Reported measurements

UO2 (Fm-3m, at 589 nm, uraninite, fluorite type, natural mineral, polished section) by measurement -> reflectance 15.8 %
AuAgTe4 (P2/c, at 540 nm, sylvanite, in air, minimum reflectance Rp, least principal value) by measurement -> reflectance 44.8 %
NaCl (at 108000 nm) by measurement -> reflectance 20.3 %
As2S3 (P21/c, at 640 nm, orpiment, R1, lower polarised reflectance) by measurement -> reflectance 19 %
AgAsS2 (R-3, at 400 nm, trechmannite, R1, higher of two polarised reflectances) by measurement -> reflectance 37.6 %
FeAs2 (löllingite, white light, natural mineral, mean value) by measurement -> reflectance 53.8 %
Ag3CuS2 (I41/amd, at 580 nm, jalpaite, R2, higher of two polarised values) by measurement -> reflectance 32.3 %
PbMoO4 (at 530 nm, wulfenite, in the basal plane) by measurement -> reflectance 17.7 %
TiO2 (P42/mnm, at 400 nm, rutile, natural mineral, unpolarised light, mean over grains) by measurement -> reflectance 25 %
Ag (at 633 nm, bulk literature value, He-Ne laser light) by measurement -> reflectance 94 %
Rh (at 579 nm, computed from measured optical constants) by measurement -> reflectance 78 %
PbS (at 625 nm, galena, polished ore, in air, mean of many measurements) by measurement -> reflectance 40.4 %
Ni (at 375 nm, polished, measured in air, 294 K) by measurement -> reflectance 40 %
NiS (at 589 nm, millerite, in the basal plane) by measurement -> reflectance 53.2 %
InSb (at 206.6 nm, derived from measured optical constants) by measurement -> reflectance 57.2 %
Ag8SbTe2S3 (at 640 nm, benleonardite, R2, polished section, As-bearing natural sample) by measurement -> reflectance 29.1 %